Laboratory data

## Nb (polycrystal, for Zr, 2680 K)
Experimental results
diffusion coefficient: 4.42e-08 cm²/s

## Fe0.636Mn0.364 (γ, intrinsic (partial) diffusion coefficient, for Fe, 1283 K)
Experimental results
diffusion coefficient: 3.48e-12 cm²/s

## Cu (interdiffusion, 28.0 at.% Zn initially, for Zn, 1093 K)
Experimental results
diffusion coefficient: 4.6e-09 cm²/s

## Ag (self-diffusion, 110Ag tracer, unstrained, zero applied pressure, for Ag, 1173 K)
Experimental results
diffusion coefficient: 2.5e-09 cm²/s

## Al2O3 (sapphire, for Fe, 1623 K)
Experimental results
diffusion coefficient: 3.7e-13 cm²/s

## Fe0.63Al0.37 (for H, 298 K)
Experimental results
diffusion coefficient: 5.57e-06 cm²/s

## Cr2O3 (lattice diffusion, pO2 = 10^4 Pa, no Cr tracer layer, for O, 1173 K)
Experimental results
diffusion coefficient: 1.3e-17 cm²/s

## KBr (for H2, 873 K)
Experimental results
diffusion coefficient: 0.00055 cm²/s

## Sn (for Cu, in the basal plane, 443 K)
Experimental results
diffusion coefficient: 3.04e-07 cm²/s

## Ag0.989Zn0.011 (for Ag, 1153 K)
Experimental results
diffusion coefficient: 1.99e-09 cm²/s

## Ni (solute supplied as H2, for H, 358 K)
Experimental results
diffusion coefficient: 1.16e-08 cm²/s

## WO3 (film, protons, evaporated and thermally annealed film, H content near 0, for H)
Experimental results
diffusion coefficient: 2e-11 cm²/s